Experimental results

[measured] Si (Fd-3m, diamond, light holes, 1.3 to 4.2 K): hole mass = 0.15 m_e
[measured] PbTe (Fm-3m, rock-salt, L-point valence band maximum, relative to <111>, transverse): hole mass = 0.022 m_e
[measured] Ag2S (polycrystal, α, acanthite): hole mass = 1.096 m_e
[measured] InAs (along [100], 298 K): hole mass = 0.35 m_e
[measured] InAs (light holes): hole mass = 0.027 m_e
[measured] InAs (F-43m, zincblende, density-of-states, 300 K): hole mass = 0.4 m_e
[measured] Ga0.47In0.53As (F-43m, zincblende, heavy holes): hole mass = 0.465 m_e
[measured] GaP (F-43m, zincblende, heavy holes, 298 K): hole mass = 0.6 m_e